[experimental] Si (for CrB pair): defect level above the valence band = 0.29 eV
[experimental] Si (donor, substitutional, activation energy, for Cu): defect level above the valence band = 0.22 eV
[experimental] Si (labelled D (electron trap), implanted impurity, for Ba): defect level above the valence band = 0.45 eV
[experimental] GaN (Ga site, approximate, for Cd): defect level above the valence band = 0.53 eV
[experimental] SiC (P63mc, 6H, donor, for V): defect level above the valence band = 1.46 eV
[experimental] Ge (acceptor, second of two levels, for Fe): defect level above the valence band = 0.52 eV
[experimental] SiC (acceptor, for B): defect level above the valence band = 0.39 eV
[experimental] Ge (double acceptor, second ionisation level, for Fe): defect level above the valence band = 0.47 eV
[experimental] InP (for Co): defect level above the valence band = 0.21 eV
[experimental] Si (Fd-3m, diamond, acceptor, for Ga): defect level above the valence band = 0.072 eV
[experimental] Ag2Ga2SiS6 (acceptor, from extrinsic photoconductivity maximum, for cation vacancy): defect level above the valence band = 0.75 eV
[experimental] GaAs (acceptor, for Mg): defect level above the valence band = 0.031 eV
[experimental] Si (double acceptor, lower level, for Zn): defect level above the valence band = 0.31 eV
[experimental] Si (for Pt): defect level above the valence band = 0.32 eV
[experimental] Si (donor (0/+), interstitial Cr paired with B, for Cr-B pair): defect level above the valence band = 0.28 eV
[experimental] Si (donor, approximate, for interstitial carbon-substitutional carbon pair (CiCs)): defect level above the valence band = 0.09 eV
[experimental] GaAs (acceptor, for Cu): defect level above the valence band = 0.41 eV
[experimental] AgBr (acceptor, for Ag vacancy): defect level above the valence band = 0.1 eV
[experimental] Ge (acceptor, A- state, for Ni): defect level above the valence band = 0.2 eV
[experimental] InP (for Co): defect level above the valence band = 0.24 eV
[experimental] Ge (acceptor, for Au): defect level above the valence band = 0.55 eV
[experimental] Si (donor, substitutional, for Au): defect level above the valence band = 0.347 eV
[experimental] Si (polycrystal, hole trap activation energy, p-type multicrystalline solar cell, for divacancy): defect level above the valence band = 0.24 eV
[experimental] Ge (acceptor, (-/0) transition, for Sb-vacancy complex): defect level above the valence band = 0.3 eV
[experimental] Si (p-type, electron irradiated at 25 K, for interstitial-oxygen complex): defect level above the valence band = 0.3 eV
[experimental] GaAs (acceptor, for Ge): defect level above the valence band = 0.04 eV
[experimental] Si (for C interstitial): defect level above the valence band = 0.27 eV
[experimental] Si (B-line, ion-implanted, annealed 550-700 °C, for Si interstitial cluster): defect level above the valence band = 0.52 eV
[experimental] GaN (wurtzite, acceptor, estimated from photoluminescence, for Mg): defect level above the valence band = 0.25 eV
[experimental] Si (ion implanted, annealed above 500 C, for Si interstitial cluster): defect level above the valence band = 0.52 eV
[experimental] GaSb (F-43m, zincblende, acceptor, approximate, for Ge): defect level above the valence band = 0.009 eV
[experimental] GaP (F-43m, acceptor, for Ge): defect level above the valence band = 0.265 eV